Values from experiment

- Ce (fcc): work function (measured) 2.9 eV
- Zr (Im-3m, polycrystal, β (bcc)): work function (measured) 4 eV